Laboratory data

Experiment gives MgI2 (P-3m1, CdI2 type) a melting point of 650 °C.
Experiment gives TlClO4 a melting point of 501 °C.
Experiments find that RbLiSO4 has a melting point of 740 °C.
Experiments find that B6H10 has a melting point of -65 °C.
Experiments find that MnO has a melting point of 1810 °C.
Experiments find that ErBr3 has a melting point of 925 °C.
Experiments find that N2H6I2(H2O)2 has a melting point of 65 °C.
Experiments find that Na2S4 has a melting point of 275 °C.
Experiment gives Cs2CdI4 (congruent) a melting point of 429 °C.
Experiments find that Cs2Hg6S7 (congruent) has a melting point of 556 °C.
Experiments find that Mn (delta) has a melting point of 1244 °C.
Experiment gives Y3Fe5O12 (incongruent (peritectic temperature)) a melting point of 1555 °C.